Reported measurements

[lab-measured] AmBr3(H2O)6 (monoclinic hexahydrate): monoclinic angle β = 92.75 °
[lab-measured] NaCa2Fe5Si7AlO22(OH)2 (ferroedenite): monoclinic angle β = 105.5 °
[lab-measured] WO2Cl2: monoclinic angle β = 105.4 °
[lab-measured] Cs4(UO2)(CO3)3: monoclinic angle β = 93.767 °